For Cu2BaSnSe3S, the bandgap is 1.55 eV. PrCu2Si2 has no bandgap: it is a metal.